formula & method & unit cell \\
\hline
BaSrFeMoO6 (cubic double perovskite) & experiment & a = 7.97 Å \\
Ho3Ba5Cu8O18 & experiment & a = 3.832 Å, b = 3.875 Å, c = 31.01 Å \\
Ca2Al4Si8O24(H2O)13 (chabazite) & experiment & c = 15.06 Å \\
NaSb3F10 (P63) & experiment & a = 8.285 Å, c = 7.6 Å \\